Reported measurements

ErFe4B (6i site, for Fe, 298 K) | experimental | hyperfine field 17 T